Experiment gives MgAl2O4 (Fd-3m, spinel, mean of six cation-oxygen distances in octahedral site, for Al-O) a bond length of 1.926 Å.
Experiment gives NH4HF2 (solid, F...F distance across hydrogen bond in HF2 ion, for F-F) a bond length of 2.275 Å.
Experiments find that BaCl2 (CaF2 type, for Ba-Cl) has a bond length of 3.17 Å.
Experiments find that Au (for Au-Au, 298 K) has a bond length of 2.884 Å.
Experiments find that Bi (metallic, for Bi-Bi) has a bond length of 3.1 Å.
Experiments find that GdSrAlO4 (average over AlO6 octahedron, for Al-O) has a bond length of 1.885 Å.
Experiments find that KF (Fm-3m, NaCl type, for K-F) has a bond length of 2.67 Å.
Experiment gives ZnF2(Pb5(CrO4)3SiO4)2 (P-1, hemihedrite, shortest at Pb(1), to O(13), for Pb-O) a bond length of 2.32 Å.